Measured properties

formula & method & magnetic order \\
\hline
Fe3F8(H2O)2 (canted, weak ferromagnetic component) & experiment & antiferromagnetic \\
DyCrO3 (distorted perovskite, slightly canted) & experiment & antiferromagnetic \\
FeCrWO6 (P42/mnm) & experiment & antiferromagnetic \\
Mn3NiN (perovskite) & experiment & antiferromagnetic \\
(VO)3(Cr(CN)6)2(H2O)13.5 & experiment & ferrimagnetic \\
CeAuSb2 (P4/nmm) & experiment & antiferromagnetic \\
FeF3 (pyrochlore, non-collinear, four sublattices at 109 degrees) & experiment & antiferromagnetic \\
UAs (Fm-3m, rocksalt, type IA double-k below 62 K, type I between 62 and 125 K) & experiment & antiferromagnetic \\
CoF3 (rhombohedral VF3 type) & experiment & antiferromagnetic \\
MnTe (P63/mmc, B8) & experiment & antiferromagnetic \\
Fe (Fm-3m, film, γ (fcc), 1.8 nm epitaxial film on Cu(001)) & experiment & antiferromagnetic \\
NaMnCrF6 & experiment & ferrimagnetic \\